Laboratory data

formula, source, linear thermal expansion coefficient [10⁻⁶/K]
"Al2O3 (approximate value, near room temperature)", experimental, 5.4
"LiNbO3 (along c, 200 K)", experimental, 3.8
"Al2O3 (along c, 2000 K)", experimental, 11.99
"TiS2 (P-3m1, C6, Ti1+xS2, x near 0, along c, 298 K)", experimental, 19.4
"Cu0.632Ni0.368 (well-annealed, provisional evaluated values, 800 K)", experimental, 19.2
"LiAlSi2O6 (high-quartz type, along c, 293 to 1073 K)", experimental, -6.3
Ba (298 K), experimental, 19.5
"Si3N4 (hexagonal, 294 to 1255 K)", experimental, 2.52
Be (1000 K), experimental, 21.6
"U (Im-3m, γ, bcc, 1175 to 1400 K)", experimental, 20
"Al0.2Ga0.8PO4 (low cristobalite, orthorhombic, mean below transition to cubic phase, along c)", experimental, 25.9
Be2C, experimental, 7.4
"Al2TiO5 (listed at 1000 °C, unclear if mean; very low below 300 °C, along b)", experimental, 19.4
S (291 K), experimental, 60
AlN (crucible material), experimental, 5.7
"SiO2 (quartz, in the basal plane)", experimental, 13.7